PbS (galena, specific gravity of natural crystal, 298 K) by measurement -> density 7.4 g/cm³
UGaCo (300 K) by measurement -> density 11.96 g/cm³
Ni3S2 (heazlewoodite, rhombohedral, 298 K) by measurement -> density 5.867 g/cm³
AgFe3(SO4)2(OH)6 (R-3m, argentojarosite) by measurement -> density 3.66 g/cm³
Be (given as specific gravity) by measurement -> density 1.83 g/cm³
(NH4)3PO4(H2O)3 (P21/c, monoclinic) by measurement -> density 1.456 g/cm³
FeS2 (pyrite, specific gravity, rounded to one figure) by measurement -> density 5 g/cm³
SiO2 (amorphous, film, deposited from SiCl4 with H2-CO2 at 1220 C) by measurement -> density 2.31 g/cm³